{"formula": "Y2Fe17 (hexagonal)", "source": "experimental", "magnetic order": "ferromagnetic"}
{"formula": "CsCuCl3 (helimagnetic, incommensurate along c)", "source": "experimental", "magnetic order": "antiferromagnetic"}
{"formula": "La0.6667Ca0.3333MnO3 (polycrystal)", "source": "experimental", "magnetic order": "ferromagnetic"}
{"formula": "Mn4N", "source": "experimental", "magnetic order": "ferrimagnetic"}
{"formula": "NpB4 (polycrystal)", "source": "experimental", "magnetic order": "antiferromagnetic"}
{"formula": "MnWO4 (P2/c, commensurate collinear AF1 below 7.0 K)", "source": "experimental", "magnetic order": "antiferromagnetic"}
{"formula": "Pd2MnGe (Fm-3m, L21)", "source": "experimental", "magnetic order": "ferromagnetic"}
{"formula": "Sb0.92V1.08O4 (P42/mnm, powder, rutile, incommensurate, k = [0,0,0.266])", "source": "experimental", "magnetic order": "antiferromagnetic"}
{"formula": "LaMn3Mn4O12 (A-site ordered perovskite)", "source": "experimental", "magnetic order": "antiferromagnetic"}
{"formula": "NdMnSi2 (TbFeSi2 type)", "source": "experimental", "magnetic order": "ferromagnetic"}
{"formula": "FeOOH (α, goethite, with weak ferromagnetism)", "source": "experimental", "magnetic order": "antiferromagnetic"}
{"formula": "NdCo2As2", "source": "experimental", "magnetic order": "ferrimagnetic"}